- V2O5 (shortest V-O bond, to singly coordinated O, for V-O): bond length (experimental) 1.585 Å
- CaCO3 (P63/mmc, vaterite, mean of 8 neighbours, for Ca-O): bond length (experimental) 2.5 Å